Measured properties

As measured, CaCO3 (aragonite) is found to have a unit cell of a = 5.741 Å, b = 7.968 Å, c = 4.959 Å.